In the laboratory, Mg3Al2Si3O12 (pyrope garnet, isothermal) shows a pressure derivative of the bulk modulus of 4.8.

According to lab measurements, Ti2GaN (hexagonal, fit to compression data up to about 50 GPa) has a pressure derivative of the bulk modulus of 3.5.

According to lab measurements, Ge (4-coordinate) has a pressure derivative of the bulk modulus of 4.4.

In the laboratory, (Fe0.85Mn0.15)3Al2Si3O12 (Ia-3d, garnet, of the adiabatic modulus, at constant temperature, 298 K) shows a pressure derivative of the bulk modulus of 4.59.

According to lab measurements, Fe0.986C0.014 (P63/mmc, hcp, equation-of-state fit extrapolated to zero pressure) has a pressure derivative of the bulk modulus of 5.19.

In the laboratory, MgO shows a pressure derivative of the bulk modulus of 4.52.

In the laboratory, RbBr (NaCl structure, from pressure derivatives of single-crystal elastic constants) shows a pressure derivative of the bulk modulus of 5.45.

According to lab measurements, Mg1.2Fe0.8SiO4 (Fd-3m, powder, ringwoodite (γ, spinel)) has a pressure derivative of the bulk modulus of 5.38.

In the laboratory, Fe (P63/mmc, hcp, Vinet EoS fit, extrapolated to zero pressure, 298 K) shows a pressure derivative of the bulk modulus of 5.4.

According to lab measurements, NH4I (6-coordinate) has a pressure derivative of the bulk modulus of 4.2.

According to lab measurements, FeGeO3 has a pressure derivative of the bulk modulus of 9.1.

According to lab measurements, Rb (mean of several measurements, ±0.3, 298 K) has a pressure derivative of the bulk modulus of 3.3.

In the laboratory, NaCl (298 K) shows a pressure derivative of the bulk modulus of 5.37.

According to lab measurements, Cu2O (Pn-3m, cuprite, 298 K) has a pressure derivative of the bulk modulus of 5.7.

According to lab measurements, KCl (Fm-3m, NaCl structure, isothermal pressure derivative of adiabatic modulus, 298 K) has a pressure derivative of the bulk modulus of 5.33.

In the laboratory, Al63Cu24Fe13 (powder, icosahedral quasicrystal, Vinet EOS fit, 298 K) shows a pressure derivative of the bulk modulus of 5.06.

In the laboratory, LaAs shows a pressure derivative of the bulk modulus of 2.5.

In the laboratory, UO2 (uraninite) shows a pressure derivative of the bulk modulus of 7.2.

According to lab measurements, TaC (isothermal, 298 K) has a pressure derivative of the bulk modulus of 3.3.

According to lab measurements, Al has a pressure derivative of the bulk modulus of 4.75.

In the laboratory, Al (298 K) shows a pressure derivative of the bulk modulus of 4.4.

In the laboratory, Pb (isothermal, 298 K) shows a pressure derivative of the bulk modulus of 5.7.

According to lab measurements, RbF (Fm-3m, NaCl structure) has a pressure derivative of the bulk modulus of 5.69.

In the laboratory, NiO (isothermal, 298 K) shows a pressure derivative of the bulk modulus of 4.1.